Laboratory data

compound & method & superconducting temperature [K] \\
\hline
CuRh2S4 (Fd-3m, spinel) & experiment & 4.8 \\
Ti0.5W0.5C (Fm-3m, NaCl type) & experiment & 6.7 \\